Q: What superconducting temperature has been measured for Bi1.6Pb0.4Sr2Ca2Cu3O10 ((Bi,Pb)-2223, tetragonal, approximate, nominal (Bi,Pb)-2223 composition)?
A: 110 K.

Task: give the experimental result for B4Rh4Tm (CeCo4B4 type (tP18)).
Answer: superconducting temperature 9.8 K

Q: What superconducting temperature has been measured for NbRhP (Pnma, C37 (Co2Si type))?
A: 4.1 K.

Q: What superconducting temperature has been measured for Be (film, ion-beam sputtered, 21 nm thick, transition midpoint)?
A: 5.8 K.

Task: give the experimental result for Nb0.34Ti0.66 (50 wt% Ti alloy).
Answer: superconducting temperature 8.5 K

Task: give the experimental result for H0.08Ta0.92 (bcc).
Answer: superconducting temperature 3.3 K

Q: What superconducting temperature has been measured for Be22Mo (Be22Re type)?
A: 2.5 K.

Task: give the experimental result for Bi2Sr2Ca2Cu3O10 (optimal Tc, nominal oxygen content).
Answer: superconducting temperature 110 K

Q: What superconducting temperature has been measured for Pb (fcc, bulk metal)?
A: 7.2 K.

Task: give the experimental result for Ce0.3333Pr0.3333Nd0.3333O0.5F0.5BiS2.
Answer: superconducting temperature 3.8 K

Task: give the experimental result for La0.8Lu0.2 (hexagonal, La type).
Answer: superconducting temperature 3.4 K

Q: What superconducting temperature has been measured for MgZn (AuCd type (oP4))?
A: 0.9 K.

Task: give the experimental result for TmNi2B2C.
Answer: superconducting temperature 11 K

Q: What superconducting temperature has been measured for La (β)?
A: 5.8 K.

Q: What superconducting temperature has been measured for Nb0.511Zr0.430Ta0.059 (bcc)?
A: 10 K.

Q: What superconducting temperature has been measured for BiPtSe (C2)?
A: 1.4 K.